Reported measurements

| formula | refractive index, measured |
|---|---|
| CaAl2Si2O8 (P-1, at 589 nm, anorthite, least principal value) | 1.575 |
| MgTiO3 (at 589 nm, in the basal plane) | 2.28 |
| SiO2 (at 589 nm, coesite, least principal value) | 1.599 |
| MgO (polycrystal, at 8000 nm, Irtran 5, 293 K) | 1.4824 |
| KAg(CN)2 (at 589 nm, along c, 298 K) | 1.625 |
| MgSiO3 (enstatite, approximate average index) | 1.65 |
| (NH4)2Mg(CrO4)2(H2O)6 (at 671 nm, monoclinic, greatest principal value) | 1.639 |
| CaAl2Si2O8 (at 589 nm, anorthite, natural sample, 98.0 mol% anorthite, middle principal value) | 1.5833 |
| Na2Al2Si3O10(H2O)2 (at 671 nm, natrolite, least principal value) | 1.4729 |
| CaF2 (Fm-3m, at 9000 nm, fluorite, relative to air, 293 K) | 1.3269 |
| Ba0.6Sr0.4TiO3 (film, at 790 nm) | 2.2 |
| TiO2 (at 589 nm, brookite, middle principal value) | 2.584 |
| CsH2AsO4 (at 550 nm, in the basal plane) | 1.572 |
| LiAl5O8 (Fd-3m, at 589 nm, ζ (cubic)) | 1.735 |
| Ca3Al2Si3O12 (at 589 nm, grossular garnet, natural green tsavolite) | 1.74 |
| HgS (at 10000 nm, cinnabar, in the basal plane) | 2.6018 |
| (NH4)2Zn(SO4)2(H2O)6 (P21/c, at 589 nm, greatest principal value) | 1.4996 |
| MgAlBO4 (Pnma, at 589 nm, sinhalite, least principal value) | 1.669 |
| PbTiO3 (at 632.8 nm, in the basal plane, 298 K) | 2.6676 |
| Ca2MgSi2O7 (at 589 nm, middle principal value) | 1.6391 |
| Ca2Fe(PO4)2(H2O)4 (at 589 nm, anapaite, least principal value) | 1.602 |
| LiAlSi2O6 (C2/c, at 589 nm, spodumene, natural crystal, least principal value) | 1.661 |
| Al2O3 (R-3c, at 589 nm, corundum, synthetic colour-change sapphire, lightly doped, greatest principal value) | 1.77 |
| Na2Co(SO4)2(H2O)4 (at 589 nm, least principal value) | 1.509 |
| Na12Mg7(SO4)13(H2O)15 (at 589 nm, löweite, along c) | 1.47 |
| Ca4B6O8Cl(OH)9 (at 589 nm, solongoite, least principal value) | 1.51 |
| MnCO3 (at 589 nm, rhodochrosite, in the basal plane) | 1.82 |
| Na2SiO3(H2O)9 (at 589 nm, least principal value) | 1.451 |
| PbFCl (at 589 nm, in the basal plane) | 2.145 |
| BaSO4 (powder, barytes, average over orientations) | 1.64 |
| NaCa3(UO2)(CO3)3(SO4)F(H2O)4 (at 589 nm, dehydrated schröckingerite, dried 4 h at 75 C, least principal value) | 1.518 |
| MgCO3(H2O)3 (at 589 nm, nesquehonite, greatest principal value) | 1.526 |